compound & method & elastic constant C44 [GPa] \\
\hline
KAl0.865Cr0.135(SO4)2(H2O)12 (298 K) & experiment & 8.1 \\